Experimental results

Experiments find that Gd3Sc2Al3O12 (Ia-3d, garnet) has a unit cell of a = 12.42 Å. Experiments find that FeSbO2F2 has a unit cell of a = 11.913 Å, b = 4.96 Å, c = 5.5 Å. Experiments find that RbC16 has a unit cell of a = 4.95 Å, c = 17.99 Å. Experiments find that (Mn0.8Fe0.2)23Si39 (P-4n2, 298 K) has a unit cell of a = 5.496 Å, c = 99.797 Å. Experiment gives CrNbO4 (P42/mnm, rutile) a unit cell of a = 4.635 Å, c = 3.005 Å. Experiments find that Gd3Sc2Al3O12 (Ia-3d, garnet, lightly Cr-doped, slightly off-stoichiometric, high end of variation along crystal) has a unit cell of a = 12.4 Å. Experiments find that CeRh2As2 (P4/nmm, CaBe2Ge2 type) has a unit cell of a = 4.283 Å, c = 9.85 Å. Experiment gives Mo (polycrystal, arc melted) a unit cell of a = 3.141 Å. Experiments find that KYb(WO4)2 (monoclinic) has a unit cell of a = 10.59 Å, b = 10.29 Å, c = 7.478 Å. Experiments find that Sm0.5Ca0.5Mn0.85Co0.15O3 (powder, orthorhombic perovskite, 298 K) has a unit cell of a = 5.408 Å, b = 7.566 Å, c = 5.352 Å. Experiment gives Dy0.33TaO3 (monoclinic perovskite, monoclinic, gamma = 90.8 deg) a unit cell of a = 3.83 Å, b = 3.83 Å, c = 7.75 Å. Experiments find that NiTe (P63/mmc, powder, NiAs type) has a unit cell of c = 5.381 Å. Experiment gives TiFe2 (P63/mmc, C14 (MgZn2 type), 298 K) a unit cell of c = 7.745 Å. Experiment gives Ca2MgOsO6 (rock-salt-ordered double perovskite) a unit cell of a = 5.41 Å, b = 5.54 Å, c = 7.699 Å. Experiment gives C (R-3m, rhombohedral graphite, hexagonal axes) a unit cell of a = 2.46 Å, c = 10.061 Å. Experiments find that Nd3CrS6 (orthorhombic) has a unit cell of a = 13.46 Å, b = 16.74 Å, c = 4.16 Å. Experiment gives CoGa (Pm-3m, CsCl type) a unit cell of a = 2.88 Å. Experiment gives Gd3Zn11 (La3Al11 type) a unit cell of a = 4.423 Å, b = 13.063 Å, c = 8.842 Å. Experiment gives Li2Te (Fm-3m, fluorite) a unit cell of a = 6.5 Å. Experiments find that SnVSe3 (powder, misfit layer) has a unit cell of c = 24.204 Å. Experiment gives Er4O4Se3 (powder, orthorhombic) a unit cell of a = 8.17 Å, b = 12.36 Å, c = 3.75 Å. Experiments find that USnPd (P63/mmc, CaIn2 type) has a unit cell of a = 4.608 Å, c = 7.31 Å. Experiment gives Zn68.4Mg12.7Ho18.9 ((Zn,Mg)4RE type, hexagonal) a unit cell of a = 14.259 Å, c = 14.007 Å. Experiments find that CdSe0.60Te0.40 (F-43m, powder, sphalerite, nominal composition, coexisting with hexagonal phase) has a unit cell of a = 6.26 Å. Experiments find that KMgCl3(H2O)6 (carnallite) has a unit cell of a = 9.56 Å, b = 16.05 Å, c = 22.56 Å. Experiments find that RbAuCl4 has a unit cell of a = 9.76 Å, b = 5.902 Å, c = 14.116 Å. Experiments find that Mg3(PO4)2(H2O)8 (vivianite type, synthetic polymorph II) has a unit cell of a = 10.034 Å, b = 13.407 Å, c = 4.657 Å. Experiment gives UO2 (Fm-3m, fluorite, 1219 K) a unit cell of a = 5.525 Å. Experiments find that Ni0.58Sn0.42 (P63/mmc, NiAs type) has a unit cell of a = 4.048 Å, c = 5.123 Å. Experiments find that K2BaSnS4 (trigonal) has a unit cell of a = 25.419 Å, c = 7.497 Å. Experiments find that Pd0.25Ag0.75 (298 K) has a unit cell of a = 4.028 Å. Experiment gives C (diamond) a unit cell of a = 3.559 Å.